Values from experiment

Experiment gives CoAsS (cobaltite, pseudocubic, a, b and c approximately equal) a unit cell of a = 5.58 Å, b = 5.58 Å, c = 5.58 Å.
Experiments find that Ni2SiO4 (α, olivine type) has a unit cell of a = 10.117 Å, b = 5.912 Å, c = 4.728 Å.
Experiment gives NiSbS (ullmannite) a unit cell of a = 5.933 Å.
Experiment gives KCl (Fm-3m, sylvine) a unit cell of a = 6.285 Å.
Experiments find that Ir2P (cubic) has a unit cell of a = 5.543 Å.
Experiments find that BaOs4Sb12 (Im-3, filled skutterudite) has a unit cell of a = 9.335 Å.
Experiment gives Na2Ge2S5 (orthorhombic) a unit cell of a = 12.847 Å.
Experiment gives LiZnVO4 (R-3, Zn2SiO4 type) a unit cell of a = 14.18 Å, c = 9.49 Å.